Values from experiment

NaI (Fm-3m, NaCl type) | experimental | elastic constant C44 7.26 GPa
(ZrO2)0.8212(Y2O3)0.1788 (cubic, 973 K) | experimental | elastic constant C44 56.2 GPa
Bi12GeO20 | experimental | elastic constant C44 25.5 GPa
BaF2 (cubic, 298 K) | experimental | elastic constant C44 25.3 GPa
SiO2 (quartz) | experimental | elastic constant C44 56 GPa
InSb (F-43m, zinc blende) | experimental | elastic constant C44 31.32 GPa
BaF2 (Fm-3m, CaF2 type, 295 K) | experimental | elastic constant C44 24.95 GPa
Mg (298 K) | experimental | elastic constant C44 16.4 GPa
Nb3Sn (24.5 at.% Sn, 0 K) | experimental | elastic constant C44 26.6 GPa
BaF2 (Fm-3m, fluorite, 300 K) | experimental | elastic constant C44 25.35 GPa
Hg2Cl2 (calomel, 293 K) | experimental | elastic constant C44 8.46 GPa
PbTiO3 | experimental | elastic constant C44 71 GPa